Laboratory data

In the laboratory, Sr shows a Young's modulus of 16 GPa. In the laboratory, Si3N4 (ceramic, sintered, 1473 K) shows a Young's modulus of 250 GPa. According to lab measurements, Fe0.362Co0.638 has a Young's modulus of 205 GPa. In the laboratory, BaTiO3 (ceramic, poled ceramic, along poling direction, constant field, 298 K) shows a Young's modulus of 112.4 GPa. According to lab measurements, BaTiO3 (ceramic, tetragonal, sintered at 1300 C, nearly fully dense, grain size 1.35 um) has a Young's modulus of 94 GPa. In the laboratory, Cu (polycrystal) shows a Young's modulus of 113.8 GPa. In the laboratory, Al2O3 (ceramic, 99.9% alumina) shows a Young's modulus of 375 GPa. According to lab measurements, MoO3 (thin flake, from compression rippling, along c) has a Young's modulus of 86 GPa. In the laboratory, Cu (whisker) shows a Young's modulus of 120 GPa. In the laboratory, Y3Al5O12 (ceramic) shows a Young's modulus of 300 GPa. According to lab measurements, Er has a Young's modulus of 74 GPa. According to lab measurements, Hf (polycrystal, hcp, commercially pure, 0.2-3% Zr, 293 K) has a Young's modulus of 141 GPa. According to lab measurements, V (Im-3m, bcc) has a Young's modulus of 130 GPa. In the laboratory, Al2O3 (hexagonal) shows a Young's modulus of 414 GPa. In the laboratory, Be (polycrystal, vacuum hot-pressed, grade O-30) shows a Young's modulus of 303 GPa. In the laboratory, SiO2 (amorphous, fused quartz) shows a Young's modulus of 70.61 GPa.